Values from experiment

GaN (hexagonal) | experimental | electron mobility 1300 cm²/(V s)
C (Fd-3m, diamond, high-purity natural diamond, drift, 300 K) | experimental | electron mobility 2400 cm²/(V s)
ZnO (film, 8.4e+20 carriers per cm³, F-doped, 5 wt.% dopant in source pellet, deposited at 100 C, Hall) | experimental | electron mobility 10 cm²/(V s)
Al0.32Ga0.68As (F-43m, zincblende, 298 K) | experimental | electron mobility 3000 cm²/(V s)
GaAs (film, 6.6e+14 carriers per cm³, undoped n-type vapour-grown epitaxial layer, Hall, 300 K) | experimental | electron mobility 6300 cm²/(V s)
Ge (approximate value, 300 K) | experimental | electron mobility 3900 cm²/(V s)